Reported measurements

## Ti0.6V0.4 (polycrystal, for U, 1173 to 1673 K)
Lab-measured results
diffusion prefactor D0: 0.12 cm²/s

## Ag (for Cu)
Lab-measured results
diffusion prefactor D0: 1.23 cm²/s

## MgO (for Mg, 1273 to 2673 K)
Lab-measured results
diffusion prefactor D0: 0.000419 cm²/s

## Ti (Im-3m, β, above about 1200 C, for Ag)
Lab-measured results
diffusion prefactor D0: 0.003 cm²/s

## Al (for Cu, 623 to 903 K)
Lab-measured results
diffusion prefactor D0: 0.15 cm²/s

## Na2Si4O9 (amorphous, glass, self-diffusion, for Na, 573 to 773 K)
Lab-measured results
diffusion prefactor D0: 0.00129 cm²/s

## Cu0.69Zn0.31 (α, for Cu, 850 to 1178 K)
Lab-measured results
diffusion prefactor D0: 0.34 cm²/s

## Fe (Im-3m, α, for H)
Lab-measured results
diffusion prefactor D0: 0.0014 cm²/s

## Mg2SiO4 (Pnma, forsterite, 30Si tracer, for Si, 1573 to 1973 K)
Lab-measured results
diffusion prefactor D0: 1.5e-06 cm²/s

## Cr0.84Fe0.16 (polycrystal, for Fe, 1313 to 1673 K)
Lab-measured results
diffusion prefactor D0: 146 cm²/s

## Ca0.16Zr0.84O1.84 (Ca-stabilized, 16 mol% CaO, for Zr)
Lab-measured results
diffusion prefactor D0: 1.97 cm²/s

## Pu (polycrystal, ε, for Co, 757 to 894 K)
Lab-measured results
diffusion prefactor D0: 0.0014 cm²/s

## U (γ, bcc, for U, 1073 to 1323 K)
Lab-measured results
diffusion prefactor D0: 0.0018 cm²/s

## PbO (yellow, for O, 773 to 923 K)
Lab-measured results
diffusion prefactor D0: 5.39e-05 cm²/s

## Au0.65Ni0.35 (for Au, 1123 to 1198 K)
Lab-measured results
diffusion prefactor D0: 0.06 cm²/s

## Ni (above Curie point, for H, 623 to 873 K)
Lab-measured results
diffusion prefactor D0: 0.00421 cm²/s

## NaCl (extrinsic range, impurity-dependent, for Na)
Lab-measured results
diffusion prefactor D0: 1.6e-06 cm²/s

## Ge (for Te, 1023 to 1173 K)
Lab-measured results
diffusion prefactor D0: 5.6 cm²/s

## ZrC0.96 (for C, 1873 to 2373 K)
Lab-measured results
diffusion prefactor D0: 330 cm²/s

## Fe (Im-3m, bcc, delta-ferrite, for Fe)
Lab-measured results
diffusion prefactor D0: 92.1 cm²/s

## Si (for Ni, 1073 to 1573 K)
Lab-measured results
diffusion prefactor D0: 0.002 cm²/s

## Y (P63/mmc, hcp, for N)
Lab-measured results
diffusion prefactor D0: 0.001 cm²/s

## Si (intrinsic doping conditions, for Sb)
Lab-measured results
diffusion prefactor D0: 0.214 cm²/s

## Ti (polycrystal, β, first (high-Q) term of two-exponential fit, for Cu, 1233 to 1733 K)
Lab-measured results
diffusion prefactor D0: 11.3 cm²/s